formula	refractive index (measured)
Mg2(CO3)Cl(OH)(H2O)2.5 (at 589 nm, chlorartinite, mean index of uniaxial crystal)	1.51
KBr (at 6000 nm)	1.53
CaHPO4(H2O)2 (at 589 nm, brushite)	1.557
KAlSi3O8 (P-1, at 589 nm, microcline, greatest principal value)	1.53
Dy(BrO3)3(H2O)9 (at 589 nm, greatest principal value)	1.605
Al2SiO4F2 (at 589 nm, topaz, sherry-coloured, Thomas Range, least principal value)	1.607
Zn3(PO4)2(H2O)4 (β-hopeite)	1.574
MgF2 (at 1150 nm, in the basal plane, 293 K)	1.3727
Ni2SiO4 (at 589 nm, orthorhombic, middle principal value)	1.987
ZnS (powder, filler pigment)	2.37
BeAl2O4 (at 589 nm, chrysoberyl)	1.745
CuFe4(OH)2(SO4)6(H2O)20 (at 589 nm, least principal value)	1.558
Mn2P2O7 (at 589 nm)	1.695
LiNbO3 (R3c, at 4000 nm, congruent composition, in the basal plane)	2.1193
Ca10B2Si8O29(H2O)12 (at 589 nm, oyelite, middle principal value)	1.606
CuI	2.35
ZrSiO4 (I41/amd, at 589 nm, zircon, uniaxial crystal)	1.923
Ca3Fe4(OH)6(H2O)3(AsO4)4 (at 589 nm, arseniosiderite, pseudo-uniaxial, extraordinary ray, along c)	1.815
Al2O3 (at 667.8 nm, ruby, ruby, 0.05 wt% Cr, along c, 295 K)	1.7564
NH4ClO4 (at 589 nm, orthorhombic)	1.49
Ge (mid-infrared, ATR prism, nominal value)	4
MgAl2(SO4)4(H2O)22 (P2/m, at 589 nm, pickeringite, greatest principal value)	1.483
NaAl(SO4)2(H2O)6 (P21/c, at 589 nm, tamarugite, greatest principal value)	1.497
Al2SiO5 (at 589 nm, kyanite, mean refractive index of birefringent crystal)	1.72